| compound | ferroelectric Curie temperature [K], experimental |
|---|---|
| Pb3NiNb2O9 (cubic) | 148 |
| BaTi0.98Ge0.02O3 (P4mm, ceramic, tetragonal perovskite) | 401 |
| NaNH4SeO4(H2O)2 | 180 |
| Ba2NaNb5O15 | 833 |
| Sn2P2S6 (second-order transition) | 337 |
| Na0.48K0.52TaO3 | 65 |
| KH2PO4 | 121 |
| BaFeF5 (I4, tetragonal, from dielectric constant divergence) | 730 |